Experimental results

compound & method & density [g/cm³] \\
\hline
K2SO4 (specific gravity 60/60 F, 289 K) & experiment & 2.662 \\